AgCl (298 K) by measurement -> standard entropy 23 cal/(mol K)
CaSiO3 (β, wollastonite, 298 K) by measurement -> standard entropy 20 cal/(mol K)
FePO4(H2O)2 (strengite, 298 K) by measurement -> standard entropy 41 cal/(mol K)
RbI (Fm-3m, NaCl type, 298 K) by measurement -> standard entropy 28 cal/(mol K)
CaCl2 (298 K) by measurement -> standard entropy 27 cal/(mol K)
Ag2S (rhombic, 298 K) by measurement -> standard entropy 35 cal/(mol K)
Ta (298 K) by measurement -> standard entropy 9.9 cal/(mol K)
La2O3 (includes estimated low-temperature extrapolation, 298.15 K) by measurement -> standard entropy 31 cal/(mol K)
Sn (298 K) by measurement -> standard entropy 12 cal/(mol K)
GeO2 (hexagonal, 298 K) by measurement -> standard entropy 13 cal/(mol K)
HfO2 (298 K) by measurement -> standard entropy 14 cal/(mol K)
PbO (red, 298 K) by measurement -> standard entropy 16 cal/(mol K)
LiI(H2O)1 (298 K) by measurement -> standard entropy 29 cal/(mol K)
Ag (fcc) by measurement -> standard entropy 10 cal/(mol K)
ZrO2 (298 K) by measurement -> standard entropy 12 cal/(mol K)
KMg3(AlSi3O10)(OH)2 (phlogopite, 298 K) by measurement -> standard entropy 76 cal/(mol K)
Be(OH)2 (alpha, 298 K) by measurement -> standard entropy 12 cal/(mol K)
ZnSO4(H2O)1 (298 K) by measurement -> standard entropy 35 cal/(mol K)
PbO (litharge, tetragonal, 298 K) by measurement -> standard entropy 16 cal/(mol K)
La2(SO4)3(H2O)9 (298 K) by measurement -> standard entropy 152 cal/(mol K)
MnF2 (298.15 K) by measurement -> standard entropy 22 cal/(mol K)
Tb (298.16 K) by measurement -> standard entropy 18 cal/(mol K)
Mg (298 K) by measurement -> standard entropy 7.8 cal/(mol K)
Co (face-centered cubic, 298 K) by measurement -> standard entropy 7.3 cal/(mol K)
SiC (298 K) by measurement -> standard entropy 3.9 cal/(mol K)
UO3 (α, 298 K) by measurement -> standard entropy 24 cal/(mol K)
Al2O3(H2O)3 (298 K) by measurement -> standard entropy 34 cal/(mol K)
CaSO4(H2O)0.5 (β (micro), 298 K) by measurement -> standard entropy 32 cal/(mol K)
BaBr2 (298 K) by measurement -> standard entropy 35 cal/(mol K)
HgO (hexagonal, 298 K) by measurement -> standard entropy 18 cal/(mol K)
U3Si2 (298 K) by measurement -> standard entropy 47 cal/(mol K)
BeF2 (298 K) by measurement -> standard entropy 13 cal/(mol K)